Laboratory data

[measured] Al6Si2O13 (mullite, 293 K): thermal conductivity = 6.07 W/(m K)
[measured] Al (99.5% purity, 273 to 373 K): thermal conductivity = 235 W/(m K)